Some typical values of the energy gap are 0 eV for CaPd2As2 and 0 eV for Pd2Sn.